Values from experiment

[measured] TmO(OH) (monoclinic): monoclinic angle β = 109.3 °
[measured] TeBr4 (monoclinic): monoclinic angle β = 116.5 °
[measured] KAl2(AlSi3O10)(OH)2 (muscovite): monoclinic angle β = 95.5 °
[measured] Rb2Sb8S12(S2)(H2O)2: monoclinic angle β = 97.84 °
[measured] Al9FeNi (monoclinic): monoclinic angle β = 94.66 °
[measured] V6O13 (monoclinic, 298 K): monoclinic angle β = 100.88 °
[measured] Mo2VS4 (powder, Cr3S4 type): monoclinic angle β = 92.91 °
[measured] Pr7O6(BO3)(PO4)2 (monoclinic): monoclinic angle β = 97.24 °
[measured] Re3I9: monoclinic angle β = 110.25 °
[measured] CaAl2Si4O12(H2O)2 (wairakite): monoclinic angle β = 90.5 °
[measured] CaMgUO2(CO3)3(H2O)12 (swartzite): monoclinic angle β = 99.43 °
[measured] CsBiGeS4 (monoclinic): monoclinic angle β = 110.17 °
[measured] La2(Si6O13)(TeO3)2 (monoclinic): monoclinic angle β = 103.05 °
[measured] (La0.20Sm0.20Dy0.21Er0.20Nd0.19)2O3 (polycrystal, B-type monoclinic, 2189 K): monoclinic angle β = 101.35 °
[measured] Bi2Mo2O9 (β, monoclinic cell): monoclinic angle β = 90.15 °
[measured] Cu2Ge0.85Se3 (monoclinic): monoclinic angle β = 89.7 °
[measured] Al2(NH4)(PO4)2(OH)(H2O)2 (monoclinic, alternative cell setting, a and c interchanged): monoclinic angle β = 103.56 °
[measured] La0.85Tb0.15NbO4 (powder, monoclinic): monoclinic angle β = 94.092 °
[measured] BeAlSiO4OH (euclase): monoclinic angle β = 100.25 °
[measured] CeP5O14 (monoclinic I): monoclinic angle β = 90.4 °
[measured] MgB3O3(OH)5(H2O)5 (inderite): monoclinic angle β = 104.49 °
[measured] KHoP4O12 (α): monoclinic angle β = 91.38 °
[measured] Mg6(SO4)(OH)10(H2O)7 (monoclinic, I121 cell setting): monoclinic angle β = 103.98 °
[measured] Zn(HSeO3)2(H2O)4 (monoclinic): monoclinic angle β = 126.79 °